compound & method & defect level below the conduction band [meV] \\
\hline
GaP (isoelectronic electron trap on P site, for N) & experiment & 10 \\
SiC (P63mc, 4H, donor, hexagonal site, for P) & experiment & 60 \\
SiC (P63mc, 6H, donor, donor density 5e16 cm-3, for N, 60 to 1000 K) & experiment & 95 \\
SiC (P63mc, 6H, donor, hexagonal-like site, for N) & experiment & 81 \\
Si (donor, substitutional, for Sb) & experiment & 43 \\
GaP (donor, Ga site, low temperature, for Ge) & experiment & 204 \\
SnO2 (donor, after exposure to H2, for H) & experiment & 50 \\
GaN (donor, Ga site; measured 1s-2p spacing plus effective-mass 2p binding energy, for Si) & experiment & 31 \\
GaAs (for Se) & experiment & 5.9 \\
CuInSe2 (film, donor, for Se vacancy, 4.2 K) & experiment & 70 \\
SiC (R3m, 15R, donor, c-site, for N, 4 K) & experiment & 112 \\